How wide is the band gap in Ga0.6In0.4As? It's approximately 0.9 eV.

How wide is the band gap in Cu₃AsS₄? It's 1.24 eV.